Values from experiment

SnO2 (film, 5.2e+15 carriers per cm³, 10% Mg-doped, n-type, 50 nm film, Hall) by measurement -> electron mobility 12.66 cm²/(V s)
GaAs (5.4e+16 carriers per cm³, n-type, Bridgman-grown, mainly silicon contaminated, 300 K) by measurement -> electron mobility 5300 cm²/(V s)
ZnO (film, approximate, crystalline film deposited at room temperature by PLD, Hall, 298 K) by measurement -> electron mobility 19 cm²/(V s)
Ga2O3 (C2/m, film, β, n-type, Si-doped, heteroepitaxial on 3.5° off-axis sapphire, Hall, 298 K) by measurement -> electron mobility 64.45 cm²/(V s)
GaAs (film, 1.1e+15 carriers per cm³, undoped n-type epitaxial layer grown with HCl injection, ND+NA 1.84e15 cm-3, 77 K) by measurement -> electron mobility 54000 cm²/(V s)
NbO2 (low-temperature phase (distorted rutile), along a, Hall, 300 K) by measurement -> electron mobility 0.4 cm²/(V s)
Al0.7Ga0.3N (1e+19 carriers per cm³, n-type, heavily Si-doped (6e19 cm-3), approximate) by measurement -> electron mobility 25 cm²/(V s)
CuInS2 (film, as-grown, three-source evaporation) by measurement -> electron mobility 21.84 cm²/(V s)
Se (amorphous, drift, 298 K) by measurement -> electron mobility 0.006 cm²/(V s)
BaSnO3 (La-doped) by measurement -> electron mobility 320 cm²/(V s)
GaAs (semi-insulating, Cr-doped, Hall, 296 K) by measurement -> electron mobility 3700 cm²/(V s)
GaN (P63mc, wurtzite, maximum (intrinsic or purest) value, 300 K) by measurement -> electron mobility 1000 cm²/(V s)